compound, source, elastic constant C11 [GPa]
"ZnS (hexagonal, 298 K)", experimental, 122
KCl0.832Br0.168 (298 K), experimental, 39.25
"ZnS (cubic, adiabatic, 298 K)", experimental, 97.6
GaSb, experimental, 88.4
"MgO (periclase, 1473 K)", experimental, 209.1
"NaNO3 (R-3c, nitratine, 298 K)", experimental, 54.6
"ZrC (Fm-3m, rock salt)", experimental, 472
"CdSe (P63mc, B4 (α-ZnS type), 298 K)", experimental, 74.9